Values from experiment

According to lab measurements, Ni (dissociative, for H2) has a heat of adsorption of 96 kJ/mol. In the laboratory, Ta (for CO, 298 K) shows a heat of adsorption of 565 kJ/mol. According to lab measurements, Rh ((110) face, initial heat, low coverage, for H2) has a heat of adsorption of 77 kJ/mol. According to lab measurements, MgO (for Ar) has a heat of adsorption of 8.4 kJ/mol. According to lab measurements, Pd (step sites, (100) vicinal 7 deg, <100> steps, zero coverage limit, for Xe) has a heat of adsorption of 41 kJ/mol. In the laboratory, Ni ((111) face, dissociative, initial, for O2) shows a heat of adsorption of 440 kJ/mol. According to lab measurements, Rh (polycrystal, low coverage, for O2, 298 K) has a heat of adsorption of 503 kJ/mol. In the laboratory, Pt (Pt-H bond energy, relative to atomic H, approximate, for H) shows a heat of adsorption of 255 kJ/mol. In the laboratory, Cr (polycrystal, low coverage, for O2, 298 K) shows a heat of adsorption of 730 kJ/mol. According to lab measurements, Ru ((10-10) face, initial heat, vanishing coverage, dissociative, for H2) has a heat of adsorption of 80 kJ/mol. According to lab measurements, Ti (polycrystal, zero coverage limit, for O2, 298 K) has a heat of adsorption of 990 kJ/mol. In the laboratory, Cr (initial heat of chemisorption, for C2H4) shows a heat of adsorption of 426 kJ/mol. According to lab measurements, H2O (amorphous, amorphous ice, approximate value, for CO) has a heat of adsorption of 10 kJ/mol. According to lab measurements, W ((110) face, dissociative adsorption, approximate average of several data, for H2) has a heat of adsorption of 140 kJ/mol. According to lab measurements, W (film, polycrystalline film, for O2) has a heat of adsorption of 811 kJ/mol. In the laboratory, Ni ((110) face, desorption energy, coverage 0-0.47, for N2, 140 K) shows a heat of adsorption of 42 kJ/mol. According to lab measurements, TiO2 (P42/mnm, (110) face, rutile, molecular physisorption, for N2) has a heat of adsorption of 28 kJ/mol. In the laboratory, KCl ((100) face, for Ar) shows a heat of adsorption of 8.8 kJ/mol. In the laboratory, SiO2 (powder, silicalite-1 (MFI), n-butane, for C4H10, 300 K) shows a heat of adsorption of 50 kJ/mol. According to lab measurements, Ni (single crystal surface, for CO) has a heat of adsorption of 111 kJ/mol. In the laboratory, Pt (film, polycrystalline film, for H2) shows a heat of adsorption of 88 kJ/mol. According to lab measurements, Pd ((111) face, initial heat, low coverage, for H2) has a heat of adsorption of 88 kJ/mol. In the laboratory, Si (chemisorption, for O2) shows a heat of adsorption of 966 kJ/mol.